Values from experiment

Q: What density has been measured for LiIO3 (hexagonal, class 6)?
A: 4.5 g/cm³.

Q: What density has been measured for AmO (face-centred cubic)?
A: 13.397 g/cm³.

Q: What density has been measured for As2S3 (orpiment)?
A: 3.5 g/cm³.

Task: give the experimental result for Ca2NaH(SiO3)3 (pectolite).
Answer: density 2.86 g/cm³